Experimental results

composition	monoclinic angle β (experimental) [°]
Cu4GeS4 (monoclinic)	100.9